Measured properties

When TiS3 (ZrSe3 type, possibly slightly S-deficient, 298 K) is measured, the monoclinic angle β is 97.32 °.

Researchers measured LiAlSi2O6 (spodumene) and found that its monoclinic angle β is 110 °.

Researchers measured Ba0.97Eu0.03Lu2Si3O10 (powder, BaGd2Si3O10 type, 295 K) and found that its monoclinic angle β is 106.6 °.

When NH4Fe(CrO4)2 (α) is measured, the monoclinic angle β is 90.59 °.

Researchers measured Ni50Mn40In10 (14M martensite) and found that its monoclinic angle β is 93.67 °.

When V2TiO5 (berdesinskiite) is measured, the monoclinic angle β is 111.46 °.

When K2Ga2Sb3 (monoclinic) is measured, the monoclinic angle β is 90.5 °.

When BiP5O14 (type I) is measured, the monoclinic angle β is 90.6 °.

When Pr2Si2O7 (G-type (β-Ca2P2O7)) is measured, the monoclinic angle β is 90 °.

Researchers measured Na2ZrSi4O11 (vlasovite, monoclinic, above 29 C) and found that its monoclinic angle β is 100.4 °.

When Ho2Si2O7 (powder, type C (monoclinic)) is measured, the monoclinic angle β is 101.69 °.

When Bi2O3 (bismite) is measured, the monoclinic angle β is 112.9 °.

When NiSO4(H2O)6 (nickelhexahydrite) is measured, the monoclinic angle β is 98.5 °.

Researchers measured CdSbS2Br (monoclinic) and found that its monoclinic angle β is 91.11 °.

When Pb2P2O7 (powder, high-temperature monoclinic, P21/n setting, 1023 K) is measured, the monoclinic angle β is 95.4 °.

When ErMoB3 is measured, the monoclinic angle β is 101.6 °.